| compound | static permittivity, lab-measured |
|---|---|
| Sr(La0.5Nb0.5)O3 (ceramic, at 8.3 GHz) | 27.5 |
| ZnO (constant strain (clamped), along polar axis, along c) | 8.8 |
| SiO2 (amorphous, fused silica, fiber, at 10 GHz) | 3.8 |
| CuCl (cubic (-43m), clamped) | 7.7 |
| BaTiO3 (at 1 MHz, depends on field strength) | 1143 |
| ZnTe (300 K) | 9 |
| BaTiO3 (ceramic, poled, clamped (constant strain), parallel to poling axis) | 1420 |
| CaSO4(H2O)2 (gypsum, at 75 cm wavelength, along b) | 5.15 |
| Ge (cubic, 298 K) | 16 |
| BaF2 (Fm-3m, fluorite, 298 K) | 7.32 |
| PbZr0.4Ti0.6O3 (film, at zero field, epitaxial c-axis film on Nb-doped SrTiO3 (100), along c) | 170 |
| LiNbO3 (in the basal plane) | 85 |